Experimental results

- NH4HCO3: melting point (lab-measured) 108 °C